compound, source, refractive index
"Na0.5Ca0.5Al0.5Mg0.5Si2O6 (P2, at 589 nm, omphacite, middle principal value)", lab-measured, 1.699
"Cu(UO2)2(PO4)2(H2O)8 (P4/nmm, at 515 nm, metatorbernite, isotropic at this wavelength, in the basal plane)", lab-measured, 1.633
"CePO4(H2O) (at 589 nm, greatest principal value)", lab-measured, 1.654
"CdS (P63mc, at 589 nm, greenockite, in the basal plane)", lab-measured, 2.505
NaAl(OH)2CO3 (dawsonite), lab-measured, 1.53
"SrO (Fm-3m, at 535 nm, rock-salt)", lab-measured, 1.88
GaAs (at 8000 nm), lab-measured, 3.284
"Co(NH3)3(NO2)3 (second of two listed entries, greatest principal value)", lab-measured, 1.756
"CaSiO3 (at 589 nm, pseudo-wollastonite, greatest principal value)", lab-measured, 1.654
"HfSi2 (film, at 399.9 nm, polycrystalline film)", lab-measured, 3.342
"Al2O3 (R-3c, at 2000 nm, sapphire, in the basal plane)", lab-measured, 1.73
CsI (Tl-activated), lab-measured, 1.79